Task: give the experimental result for ZnSe (at 10600 nm).
Answer: refractive index 2.39

Task: give the experimental result for CaAl2Si4O12(H2O)6 (R-3m, at 589 nm, chabazite, natural mineral sample, along c).
Answer: refractive index 1.483

Task: give the experimental result for LiB3O5 (at 632.8 nm, n2, middle principal value).
Answer: refractive index 1.6014

Task: give the experimental result for Na12Ca3Fe2(Si6O18)2 (Pnnm, at 589 nm, imandrite, least principal value).
Answer: refractive index 1.605

Q: What refractive index has been measured for MgCO3(H2O)5 (at 589 nm, middle principal value)?
A: 1.469.

Q: What refractive index has been measured for LiF (Fm-3m, n infinity, electronic limit, no wavelength)?
A: 1.388.

Q: What refractive index has been measured for Cu(UO2)2(SO4)2(OH)2(H2O)6 (at 589 nm, johannite, single value)?
A: 1.595.

Task: give the experimental result for K (film, at 312 nm, evaporated).
Answer: refractive index 0.39

Q: What refractive index has been measured for MgF2 (at 1064 nm, in the basal plane)?
A: 1.37.

Task: give the experimental result for MnS (P63mc, at 589 nm, wurtzite, average over directions).
Answer: refractive index 2.45

Q: What refractive index has been measured for Cu (at 4200 nm)?
A: 1.92.

Task: give the experimental result for CuSO4(H2O)5 (at 589 nm, greatest principal value).
Answer: refractive index 1.546

Task: give the experimental result for Ca(UO2)3(CO3)(OH)6(H2O)3 (at 589 nm, urancalcarite, middle principal value).
Answer: refractive index 1.712

Task: give the experimental result for Be3Al2Si6O18 (at 589 nm, beryl, hydrothermal synthetic emerald, approximate, along c).
Answer: refractive index 1.571

Q: What refractive index has been measured for PbMoO4 (at 587.56 nm, in the basal plane, 292.65 K)?
A: 2.4098.

Task: give the experimental result for Al2O3 (at 1529 nm, in the basal plane, 293 K).
Answer: refractive index 1.746